Reported measurements

Researchers measured WI2 (amorphous) and found that its formation enthalpy is -4.9 kJ/mol.
When TiO2 (P42/mnm, rutile, 298 K) is measured, the formation enthalpy is -912 kJ/mol.
When CuCl2(H2O)2 (298 K) is measured, the formation enthalpy is -821 kJ/mol.
When Na3Hg2 (298 K) is measured, the formation enthalpy is -96 kJ/mol.
When Al2SiO5 (Pnnm, andalusite, adjusted within uncertainties for consistency among polymorphs, 298 K) is measured, the formation enthalpy is -2590 kJ/mol.
When B2O3 (α (hexagonal)) is measured, the formation enthalpy is -1270 kJ/mol.
Researchers measured CuF2 (distorted rutile) and found that its formation enthalpy is -543 kJ/mol.
Researchers measured Mg2Sn and found that its formation enthalpy is -77 kJ/mol.
When MgNi2 is measured, the formation enthalpy is -55 kJ/mol.
Researchers measured CuS (298 K) and found that its formation enthalpy is -52 kJ/mol.
Researchers measured HgCl2(HgO)3 (298 K) and found that its formation enthalpy is -537 kJ/mol.
Researchers measured V2O4 (alpha, 298 K) and found that its formation enthalpy is -1430 kJ/mol.
Researchers measured CoO and found that its formation enthalpy is -238 kJ/mol.
When CuCl2(H2O)2 is measured, the formation enthalpy is -820 kJ/mol.
Researchers measured NiAl (Pm-3m, B2) and found that its formation enthalpy is -132 kJ/mol.
Researchers measured BeSO4 (tetragonal, 298 K) and found that its formation enthalpy is -1200 kJ/mol.
When NaOH (orthorhombic, 298 K) is measured, the formation enthalpy is -426 kJ/mol.
When KBF4 (298 K) is measured, the formation enthalpy is -1890 kJ/mol.
Researchers measured NaHS (trigonal, 298 K) and found that its formation enthalpy is -236 kJ/mol.
Researchers measured (NH4)10H2W12O42(H2O)10 (273.15 K) and found that its formation enthalpy is -15000 kJ/mol.
Researchers measured SnO (298 K) and found that its formation enthalpy is -280 kJ/mol.
When AlN (298.15 K) is measured, the formation enthalpy is -318 kJ/mol.
When TiBr3 (R-3, 298 K) is measured, the formation enthalpy is -546 kJ/mol.
When TbO2 (cubic, 298 K) is measured, the formation enthalpy is -972 kJ/mol.
When CoCr2O4 (298 K) is measured, the formation enthalpy is -1440 kJ/mol.
When Cu9Sb2 (ε) is measured, the formation enthalpy is -5.9 kJ/mol.
When PdBr2 (298 K) is measured, the formation enthalpy is -120 kJ/mol.
When BaAl2Si2O8 (298 K) is measured, the formation enthalpy is -4220 kJ/mol.
Researchers measured MgHg2 (298 K) and found that its formation enthalpy is -60 kJ/mol.
Researchers measured PBr5 (298 K) and found that its formation enthalpy is -270 kJ/mol.
When Al2O3 (γ) is measured, the formation enthalpy is -1610 kJ/mol.
Researchers measured TaCl4 (monoclinic, 298 K) and found that its formation enthalpy is -705 kJ/mol.